Laboratory data

## Mn2SiO4 (isotropic aggregate average, 500 K)
Measured results
Poisson's ratio: 0.316

## Hg2I2 (tetragonal, Hill average of single-crystal elastic constants, 298 K)
Measured results
Poisson's ratio: 0.368

## W (quasi-isotropic, 298 K)
Measured results
Poisson's ratio: 0.2799

## Al2O3 (ceramic, cutting tool ceramic)
Measured results
Poisson's ratio: 0.24

## RbCl (polycrystal, cubic, polycrystal average from single-crystal data, 293 K)
Measured results
Poisson's ratio: 0.29

## SiO2 (C2/c, coesite, Hill average from single-crystal constants, 298 K)
Measured results
Poisson's ratio: 0.271

## GdB6 (equals c12/(c11+c12), not polycrystal average, along [100], 200 K)
Measured results
Poisson's ratio: 0.099

## MoC (hexagonal)
Measured results
Poisson's ratio: 0.204

## Si (transverse strain along [1-10], (110) wafer, along [001])
Measured results
Poisson's ratio: 0.279

## In (cast)
Measured results
Poisson's ratio: 0.45

## Be (polycrystal, commercial-purity grade I-70A)
Measured results
Poisson's ratio: 0.08

## Fe2SiO4 (isotropic, derived from measured elastic moduli, 700 K)
Measured results
Poisson's ratio: 0.338

## Al (from Voigt-averaged single-crystal elastic constants)
Measured results
Poisson's ratio: 0.347

## U (polycrystal, β-treated, 298 K)
Measured results
Poisson's ratio: 0.19

## Ba (Im-3m, polycrystal, bcc, derived from measured elastic moduli)
Measured results
Poisson's ratio: 0.28

## Ge33As12Se55 (amorphous)
Measured results
Poisson's ratio: 0.27